composition, source, Curie temperature [K]
"Co64V15Al21 (Fm-3m, L2_1 parent phase, nominal composition, matrix phase with Co-rich precipitates)", lab-measured, 210
"Mn4N (Pm-3m, antiperovskite, ferrimagnetic ordering temperature, called Neel temperature)", lab-measured, 745
Co (fcc), lab-measured, 1400
GdCl3, lab-measured, 2.218
"Fe2O3 (powder, γ, spinel)", lab-measured, 948